When Mo (chemical diffusion, 0-10 at.% Zr, for Zr, 1923 to 2108 K) is measured, the diffusion prefactor D0 is 1.6 cm²/s.